Laboratory data

compound	heat of fusion (measured) [kcal/mol]
Ti3O5	41
Co	3.7
SF6 (I)	1.2
InSb	11.2
PbSO4	9.6
H2Se (I)	0.601
P (white)	0.16
Rb2Si4O9	11
Bi2Te3 (R-3m)	29
Co(NO3)2(H2O)6	8.7
Cr2O3	31
CaBr2	7.03